composition & method & electron mobility [cm²/(V s)] \\
\hline
Mn0.54Ti0.41O (Fm-3m, ceramic, NaCl type, Hall, 298 K) & experiment & 0.89 \\
ZnO (film, oxygen-deficient ZnOx, hydrogen-treated, spray-deposited) & experiment & 10 \\